Values from experiment

By experiment, one obtains for InP (for P, 1177 to 1293 K) an activation energy of diffusion of 544 kJ/mol. By experiment, one obtains for Ni (for Nd, 973 to 1373 K) an activation energy of diffusion of 250 kJ/mol.